| composition | unit cell, experimental |
|---|---|
| ErNi4B (P6/mmm, 298 K) | c = 6.932 Å |
| Ca2Mg5Si8O22(OH)2 (tremolite, natural sample, about 10% Fe on Mg sites) | a = 9.822 Å, b = 18.063 Å, c = 5.29 Å |
| Ni2MnGa (Fm-3m, L2_1, read from a figure, depends on cooling time, 293 K) | a = 5.827 Å |
| Bi4LaNb3O15 (Aurivillius m=1.5, orthorhombic, subcell; electron diffraction shows doubled cell) | c = 20.864 Å |
| Ti36Mn44V20 (P63/mmc, C14 Laves) | a = 4.915 Å, c = 8.011 Å |
| Al2O3 (R-3c, α, 623 K) | a = 4.769 Å, c = 13.021 Å |
| PaO2 (Fm-3m, CaF2 structure) | a = 5.51 Å |
| LaF3 (hexagonal) | a = 7.186 Å, c = 7.352 Å |
| B53N (tetragonal, I-tetragonal boron type) | a = 8.79 Å, c = 5.08 Å |
| Fe3C (cementite) | a = 5.079 Å, b = 6.73 Å, c = 4.514 Å |
| Fe3Sn2 (hexagonal) | a = 5.344 Å, c = 19.845 Å |
| La2GeS5 (monoclinic) | b = 7.641 Å |
| Zn2.33Sb0.67O4 (Fd-3m, spinel) | a = 8.594 Å |
| La(Zn0.5Ru0.5)O3 (perovskite type) | a = 7.97 Å |
| ErSb (Fm-3m, NaCl type) | a = 6.11 Å |
| Na28Ca4(Si4Al4O16)6(SO4)6S2(CO2)(H2O)2 (slyudyankaite, triclinic) | a = 9.052 Å, b = 12.881 Å, c = 25.681 Å |
| Sm2Mg3Zn3 (cubic) | a = 6.907 Å |
| FeS (P4/nmm, mackinawite, Fe-rich Fe1+xS, x = 0.01-0.08) | a = 3.676 Å, c = 5.032 Å |
| Sm2Fe17N2.6 (R-3m, Th2Zn17 type) | a = 8.71 Å, c = 12.61 Å |
| KReF6 (tetragonal cell) | a = 10.26 Å, c = 10.01 Å |
| TaFeTe4 (α, after heating to 450 °C, coexisting with β phase) | a = 12.413 Å |
| CrTe (P63/mmc, NiAs type, 298 K) | a = 3.978 Å, c = 6.228 Å |
| MgIn2 (cubic) | a = 4.6 Å |
| BaVO(SiO3)2 (suzukiite, natural, contains about 3.2% SrO) | a = 7.089 Å, b = 15.261 Å, c = 5.364 Å |
| ZnS (F-43m, sphalerite, natural sphalerite with minor Fe and Cd, heated in air, 948 K) | a = 5.443 Å |
| Cu2SiS3 (high-temperature, 298 K) | a = 3.684 Å, c = 6.004 Å |
| Fe2P (P-62m, C22) | c = 3.45 Å |
| Eu4P2S (I-43d, anti-Th3P4 type) | a = 9.056 Å |
| La2S3 (I-43d, D7_3) | a = 8.724 Å |
| CdS (P63mc, wurtzite) | a = 4.134 Å, c = 6.749 Å |
| TiN (δ) | a = 4.24 Å |
| LaCoO3 (powder, rhombohedral perovskite, from acetate gel, fired at 600 C) | a = 5.446 Å, c = 13.21 Å |